Values from experiment

Task: give the experimental result for Sn (cast).
Answer: shear modulus 18.4 GPa

Task: give the experimental result for TeO2.
Answer: shear modulus 17 GPa

Task: give the experimental result for Ru (P63/mmc, hcp).
Answer: shear modulus 172.6 GPa

Q: What shear modulus has been measured for Al2O3 (ceramic)?
A: 151.1 GPa.

Task: give the experimental result for CaMgSi2O6 (C2/c, diopside, 298 K).
Answer: shear modulus 73 GPa

Q: What shear modulus has been measured for Co (polycrystal, averaged literature data, extrapolated to 0 K with empirical linear temperature law, 0 K)?
A: 77.47 GPa.

Q: What shear modulus has been measured for Cu0.756Al0.113Zn0.131 (solid solution)?
A: 43.5 GPa.

Task: give the experimental result for In.
Answer: shear modulus 7.3 GPa

Q: What shear modulus has been measured for MgO (cubic)?
A: 117 GPa.

Task: give the experimental result for Pd (polycrystal, coarse-grained, 298 K).
Answer: shear modulus 43 GPa

Task: give the experimental result for Na0.52WO3 (cubic, Hill average from measured single-crystal constants, 521 K).
Answer: shear modulus 129.6 GPa

Task: give the experimental result for Al (fcc).
Answer: shear modulus 26.2 GPa

Task: give the experimental result for CaCO3 (calcite, isotropic polycrystal average).
Answer: shear modulus 28.4 GPa

Task: give the experimental result for AlN (ceramic).
Answer: shear modulus 127 GPa

Task: give the experimental result for Fe (0 K).
Answer: shear modulus 85.3 GPa

Q: What shear modulus has been measured for Al2O3 (R-3c, α, sapphire)?
A: 145 GPa.

Q: What shear modulus has been measured for Ti (hcp)?
A: 40 GPa.

Task: give the experimental result for Ca3Al2Si3O12 (Ia-3d, garnet, 298 K).
Answer: shear modulus 104 GPa

Q: What shear modulus has been measured for Fe (α, along [111])?
A: 59.8 GPa.

Task: give the experimental result for Nb4AlC3 (413 MAX phase, perpendicular to basal planes, along c).
Answer: shear modulus 153 GPa

Task: give the experimental result for Ca5Ga2Sb6.
Answer: shear modulus 23.5 GPa

Task: give the experimental result for SiC.
Answer: shear modulus 192 GPa

Q: What shear modulus has been measured for Ni (Voigt-Reuss-Hill average, 298 K)?
A: 88.2 GPa.

Q: What shear modulus has been measured for KAlSi3O8 (microcline, isotropic aggregate value, 298 K)?
A: 28.1 GPa.